Values from experiment

## Ag2PdCl4 (incongruent (peritectic))
Measured results
melting point: 582 K

## Y2O3 (polycrystal, cubic)
Measured results
melting point: 2723 K

## EuSi2 (tetragonal crystals)
Measured results
melting point: 1773.2 K

## SiO2 (listed as liquidus temperature)
Measured results
melting point: 1988 K